## Nb0.4Ti0.6 (chemical interdiffusion, smoothed against composition, for Nb, 1273 to 1863 K)
Lab-measured results
activation energy of diffusion: 50 kcal/mol

## Al (chemical diffusion, 0.015 at% Be, for Be, 773 to 908 K)
Lab-measured results
activation energy of diffusion: 39 kcal/mol

## Co (polycrystal, for Ni, 1425 to 1673 K)
Lab-measured results
activation energy of diffusion: 72.1 kcal/mol

## Fe (α, chemical diffusion, solid solution range, for S, 1023 to 1173 K)
Lab-measured results
activation energy of diffusion: 48.9 kcal/mol

## Cu (alloy 15-21 at% Al, for Al, 773 to 1123 K)
Lab-measured results
activation energy of diffusion: 39.2 kcal/mol

## Mo2Zr (interdiffusion, Zr source contained about 2 at.% Hf, for Mo-Zr, 1093 to 1718 K)
Lab-measured results
activation energy of diffusion: 55.6 kcal/mol

## Nb0.23Zr0.77 (intrinsic diffusion coefficient, for Nb)
Lab-measured results
activation energy of diffusion: 65 kcal/mol

## Cu (Arrhenius fit to tabulated D values, for Zn, 873 to 1173 K)
Lab-measured results
activation energy of diffusion: 45.42 kcal/mol

## Zr(NaPO4)2(H2O)3 (self-diffusion of Na+, for Na)
Lab-measured results
activation energy of diffusion: 17 kcal/mol

## Ca5(PO4)3F (fluorapatite, chemical diffusion from silicate melt, direction-independent, for Sm, 1173 to 1523 K)
Lab-measured results
activation energy of diffusion: 52.2 kcal/mol

## Ti (polycrystal, β, higher-energy term of two listed, for Mn, 1173 to 1873 K)
Lab-measured results
activation energy of diffusion: 58 kcal/mol

## Ti (Im-3m, bcc, commercial Ti, purity 99.7%, for Nb, 1269 to 1537 K)
Lab-measured results
activation energy of diffusion: 39.3 kcal/mol